compound & method & density [g/cm³] \\
\hline
S (291 K) & experiment & 2.056 \\
Nd(NO3)3(H2O)6 (P-1) & experiment & 2.26 \\
H6TeO6 (cubic) & experiment & 3.053 \\
Be3Al2Si6O18 (P6/mcc, beryl, heliodor variety, iron-bearing, given as specific gravity) & experiment & 2.68 \\
CaWO4 (scheelite, mineral, from specific gravity) & experiment & 6.1 \\
LiOH (293 K) & experiment & 1.46 \\
TlOH & experiment & 7.4 \\
Na2UO4 (Cmmm, orthorhombic) & experiment & 5.71 \\
SrS2O3(H2O)5 & experiment & 2.202 \\
ZrC (298 K) & experiment & 6.63 \\
Cr3C2 (theoretical density, 297 K) & experiment & 6.68 \\
Ca10(SiO4)3(SO4)3F2 (fluorellestadite, calculated from X-ray cell) & experiment & 3.106 \\
CaFeSiO4 (kirschsteinite, 298 K) & experiment & 3.564 \\
ZnS (hexagonal, 293 K) & experiment & 4.091 \\
PbCrO4 (crocoite, 288 K) & experiment & 6.12 \\
Ba2Ca0.5Al5Si11O32(H2O)12 (P21/m, harmotome, from X-ray cell) & experiment & 2.443 \\